Laboratory data

Task: give the experimental result for Al2O3 (ceramic, 99.5% Al2O3, 3.90 g/cm3, 298 K).
Answer: thermal conductivity 31.4 W/(m K)

Q: What thermal conductivity has been measured for UO2 (150 K)?
A: 7.7 W/(m K).

Q: What thermal conductivity has been measured for La0.875Sr0.125CoO3 (230 K)?
A: 6 W/(m K).

Q: What thermal conductivity has been measured for MgO (ceramic, dense, fine-grained, typical value, 1273 K)?
A: 7 W/(m K).

Task: give the experimental result for Sb (polycrystal, rhombohedral, 500 K).
Answer: thermal conductivity 19.4 W/(m K)

Task: give the experimental result for U (α, 298 K).
Answer: thermal conductivity 22 W/(m K)

Task: give the experimental result for Cr (1200 K).
Answer: thermal conductivity 61.9 W/(m K)

Q: What thermal conductivity has been measured for Al2SiO5 (polycrystal, kyanite, 298 K)?
A: 17.4 W/(m K).

Task: give the experimental result for AlN (substrate material, 473 K).
Answer: thermal conductivity 170 W/(m K)

Task: give the experimental result for Al2O3 (R-3c, sapphire, 298.15 K).
Answer: thermal conductivity 46.4 W/(m K)

Q: What thermal conductivity has been measured for Mg3Sb2 (polycrystal, 1.8e+18 carriers per cm³, lattice part, ball milled, spark plasma sintered, 298 K)?
A: 1.4 W/(m K).

Q: What thermal conductivity has been measured for Ni0.5Mg0.5O (1000 K)?
A: 2.34 W/(m K).

Task: give the experimental result for InAs (n-type, n(77 K) = 2e16 cm-3, 80 K).
Answer: thermal conductivity 170 W/(m K)

Task: give the experimental result for Nd2Zr2O7 (Fd-3m, pyrochlore, 1473 K).
Answer: thermal conductivity 1.33 W/(m K)

Task: give the experimental result for BeO (at theoretical density, 373 K).
Answer: thermal conductivity 219.66 W/(m K)

Task: give the experimental result for SnS (polycrystal, mechanically alloyed and spark plasma sintered, 873 K).
Answer: thermal conductivity 0.5 W/(m K)

Q: What thermal conductivity has been measured for ThC (0.25% free carbon, 298 K)?
A: 28.9 W/(m K).

Q: What thermal conductivity has been measured for SiO2 (amorphous, 1473 K)?
A: 2.1 W/(m K).

Q: What thermal conductivity has been measured for Hf (polycrystal, 80 K)?
A: 26 W/(m K).

Task: give the experimental result for MgAl2O4 (Fd-3m, spinel, 310.9 K).
Answer: thermal conductivity 11.8 W/(m K)

Task: give the experimental result for Zr (298 K).
Answer: thermal conductivity 21.1 W/(m K)

Task: give the experimental result for Ni (solid at the melting point).
Answer: thermal conductivity 70 W/(m K)

Task: give the experimental result for SiC (beta, 123 K).
Answer: thermal conductivity 179 W/(m K)

Q: What thermal conductivity has been measured for Zn (P63/mmc, hcp, solid at melting point, 692.65 K)?
A: 96 W/(m K).

Task: give the experimental result for AgBr (273 K).
Answer: thermal conductivity 1.05 W/(m K)

Task: give the experimental result for Bi0.5Sb1.5Te3 (total, p-type bulk ingot).
Answer: thermal conductivity 1.3 W/(m K)

Task: give the experimental result for Si3N4 (ceramic, sintered with Al2O3 and Y2O3 additives).
Answer: thermal conductivity 46 W/(m K)

Task: give the experimental result for Al2TiO5 (Cmcm, ceramic, tialite, sintered at 1500 C, density only 2.9-3.0 g/cm3).
Answer: thermal conductivity 2 W/(m K)

Q: What thermal conductivity has been measured for Se (amorphous)?
A: 0.14 W/(m K).

Q: What thermal conductivity has been measured for Mn2B?
A: 6.57 W/(m K).

Task: give the experimental result for Nb (polycrystal, annealed, 1273 K).
Answer: thermal conductivity 66 W/(m K)

Q: What thermal conductivity has been measured for Au0.504Ag0.496 (approximate; composition converted from weight percent, 77 K)?
A: 24 W/(m K).